Values from experiment

Experiments find that Pb2Cu(OH)(AsO4)(SO4) (arsentsumebite) has a monoclinic angle β of 113 °.
Experiment gives In5.00Sn6.13Pb1.87Sb10.12Bi2.88Se35 (monoclinic) a monoclinic angle β of 106 °.